Measured properties

By experiment, one obtains for UB4 (congruent) a melting point of 2500 °C.
By experiment, one obtains for KHSO4 (monoclinic) a melting point of 210 °C.
By experiment, one obtains for Na2SO4 (Fddd) a melting point of 884 °C.
Measurements on Sn (β) yield a melting point of 232 °C.
By experiment, one obtains for OsO4 (white) a melting point of 40 °C.
Measurements on CaWO4 (I41/a, scheelite) yield a melting point of 1530 °C.
Measurements on K3Ga3Ge7Se20 (monoclinic, congruent) yield a melting point of 742 °C.
By experiment, one obtains for Cu2Se (approximate) a melting point of 1130 °C.
By experiment, one obtains for CrCl3(H2O)6 (green isomer, [CrCl2(H2O)4]Cl·2H2O) a melting point of 83 °C.
Measurements on Pb5(AsO4)3Cl yield a melting point of 1140 °C.
By experiment, one obtains for Pt0.552Rh0.448 a melting point of 1930 °C.
By experiment, one obtains for Mg2SiO4 (forsterite, approximate) a melting point of 1890 °C.